Laboratory data

Researchers measured SiO2 (at 589 nm, tridymite, orthorhombic, mean refractive index) and found that its refractive index is 1.5.

Researchers measured AgI (at 589 nm, hexagonal, along c, 298 K) and found that its refractive index is 2.2.

Researchers measured C (at 687.6 nm, diamond) and found that its refractive index is 2.4.

When SiO2 (at 589 nm, low tridymite (orthorhombic), greatest principal value) is measured, the refractive index is 1.5.

When Mn0.76Al1.23Fe0.02SiO5 (at 589 nm, kanonaite, middle principal value) is measured, the refractive index is 1.7.

When Tl (at 633 nm) is measured, the refractive index is 1.1.

When FeWO4 (at 589 nm, middle principal value) is measured, the refractive index is 2.3.

Researchers measured ZnS (extrapolated to infinite wavelength) and found that its refractive index is 2.3.

Researchers measured K3Na(CrO4)2 (at 589 nm, hexagonal, along c) and found that its refractive index is 1.7.

When KH2AsO4 (I-42d, at 535 nm, tetragonal, in the basal plane) is measured, the refractive index is 1.6.

When Si (at 436 nm) is measured, the refractive index is 4.7.

When MgCO3(H2O)5 (at 589 nm, lansfordite, middle principal value) is measured, the refractive index is 1.5.

Researchers measured Al2SiO5 (at 589 nm, sillimanite (fibrolite), greatest principal value) and found that its refractive index is 1.7.

Researchers measured HgGa2S4 (at 650 nm, in the basal plane) and found that its refractive index is 2.6.

When LiMnPO4 (at 589 nm, least principal value) is measured, the refractive index is 1.7.

Researchers measured Pt (at 459.2 nm) and found that its refractive index is 1.9.

Researchers measured Al2SiO5 (at 589 nm, kyanite, natural gem, greatest principal value) and found that its refractive index is 1.7.

When NH4HF2 (at 589 nm, solid, least principal value) is measured, the refractive index is 1.4.

When Si (at 1660.6 nm, 299 K) is measured, the refractive index is 3.5.

Researchers measured BP (zincblende, 300 K) and found that its refractive index is 3.1.

When Rb2Ni(SO4)2(H2O)6 (at 718 nm, middle principal value) is measured, the refractive index is 1.5.

When CdS (P63mc, at 600 nm, wurtzite, in the basal plane, 298 K) is measured, the refractive index is 2.5.

Researchers measured CdS (P63mc, at 589 nm, greenockite, in the basal plane, 293 K) and found that its refractive index is 2.5.

When KAl(SeO4)2(H2O)12 (at 656 nm, alum) is measured, the refractive index is 1.5.